The valence and conduction bands of LaMnPO are separated by approximately 1.0 eV.

For KH2PO4, Eg = 7.0 eV.